Experimental results

Y0.5Sc0.5Ba2Cu3O7 (orthorhombic, oxygen content 7-x) | measured | superconducting temperature 90 K
Tl2Ba2Ca2Cu3O10 (tetragonal, approximate value) | measured | superconducting temperature 125 K
La (lower of two listed values) | measured | superconducting temperature 4.8 K
Bi2Sr2CaCu2O8 (nominal composition) | measured | superconducting temperature 80 K